Reported measurements

Ag was studied experimentally, and its vacancy formation energy equals 23 kcal/mol.